The bandgap is 0 eV for SrOs4As12, 0 eV for OsMo, 0 eV for Os2Sc, 0 eV for PrOs4As12, 0 eV for AsOsZr and 0 eV for B2OsSc.